Laboratory data

formula & method & bond length [Å] \\
\hline
FeLi3N2 (Ibam, for Fe-N) & experiment & 1.957 \\
WO2 (monoclinic distorted rutile, shorter of two alternating metal-metal distances along chain, for W-W) & experiment & 2.48 \\
La3Cu4P4O2 (P-P across the La layer, for P-P) & experiment & 2.23 \\
La2O3 (A type, longer bonds, to octahedrally coordinated O, for La-O) & experiment & 2.73 \\
Ta3Sb (Pm-3n, A15, for Ta-Ta) & experiment & 2.63 \\
Ba0.4Sr0.6TiO3 (for Ti-O) & experiment & 1.971 \\
Ca2SiO4 (olivine, mean of four bonds, tetrahedral Si site, for Si-O) & experiment & 1.646 \\
MgZn2 (P63/mmc, MgZn2 type (C14), for Mg-Mg) & experiment & 3.202 \\
KF (solid compared with melt, probably near melting point, for K-F) & experiment & 2.8 \\
Cu0.85V2O5 (Cm, ε, monoclinic, shortest bond at Cu1 site, for Cu-O) & experiment & 1.99 \\
CsI (Pm-3m, CsCl type, for Cs-I) & experiment & 3.956 \\
CaZrO3 (perovskite, for Ca-Zr) & experiment & 3.46 \\
Th2N2Se (P-3m1, Ce2O2S type, for Th-Se) & experiment & 3.13 \\
MgAl2O4 (for Al-O) & experiment & 1.901 \\
Y3Fe5O12 (Ia-3d, garnet, tetrahedral Fe site, for Fe-O) & experiment & 1.865 \\
Tl2Ba2CuO5.996 (Tl-2201, tetragonal, sample with Tc 73 K, for Ba-O) & experiment & 2.729 \\